Tc (hexagonal, 293.15 K) was studied experimentally, and its density equals 12 g/cm³.